Table 5. Band gap of some solids
Material	$E_g$ (eV)
AuTeI	0.9
Cs2Au2Br6	1.6